Experimental results

formula	refractive index (experimental)
GaAs (near infrared)	3.5